Laboratory data

formula	extinction coefficient (lab-measured)
W (at 488 nm)	2.6
Mo (at 124 nm)	0.99
GaP (at 310 nm, 300 K)	1.6
Cr (at 325 nm)	2.9
Al (film, at 436 nm, evaporated)	4.8
Ag (at 395 nm)	1.9
GaP (at 20000 nm)	0.0072
LiF (at 25000 nm)	2.7
Si (film, at 800 nm, evaporated)	0.21
Au (at 1000 nm, 298 K)	6.4
W (at 10300 nm, 298 K)	46
Cu (at 207 nm)	1.6
Os (at 1550 nm)	6
Cu (at 500 nm)	2.8
Pd2Si (at 12398 nm, hexagonal, in the basal plane)	25
Pb (at 1000 nm, 293 K)	5.3